Laboratory data

Nd2O3 (cubic) by measurement -> density 6.5 g/cm³
Na3MgCl(CO3)2 (Fd-3, northupite) by measurement -> density 2.4 g/cm³
Cd (solid near melting point, 591 K) by measurement -> density 8.4 g/cm³
YSi by measurement -> density 4.5 g/cm³
OsAsTe (P21/c, arsenopyrite type, 298 K) by measurement -> density 11 g/cm³
KB5O8(H2O)4 by measurement -> density 1.7 g/cm³
Ti0.27V0.73 (Im-3m, β (bcc)) by measurement -> density 5.6 g/cm³
Bi2Se3 (293 K) by measurement -> density 7.7 g/cm³
ZrO2 (P21/c, powder, monoclinic, X-ray density) by measurement -> density 5.8 g/cm³
Si3N4 (fibre) by measurement -> density 3.2 g/cm³
Nb (bcc, 298 K) by measurement -> density 8.6 g/cm³
Pt0.9078Ru0.0922 (composition converted from weight percent) by measurement -> density 21 g/cm³
CuAlO2 by measurement -> density 5.1 g/cm³
S (Fddd, α) by measurement -> density 2.1 g/cm³
SiO2 (amorphous, drawn silica fibre, 298 K) by measurement -> density 2.2 g/cm³
Mg2Al14O23 (spinel, synthetic, MgO.3.5Al2O3) by measurement -> density 3.6 g/cm³
Mg (polycrystal, 0.12% porosity, 98.5% purity, sintered and extruded) by measurement -> density 1.7 g/cm³
Ce2Al22O36 (β-Al2O3 type) by measurement -> density 4.1 g/cm³
Na2Nb4O11 (C2/c) by measurement -> density 4.8 g/cm³
CoAsS (Pa-3, cobaltite) by measurement -> density 6.3 g/cm³
NaCaAlF6(H2O) (thomsenolite) by measurement -> density 3 g/cm³
KH2PO4 (293 K) by measurement -> density 2.3 g/cm³
LiCl(H2O) by measurement -> density 1.7 g/cm³
Ga by measurement -> density 5.8 g/cm³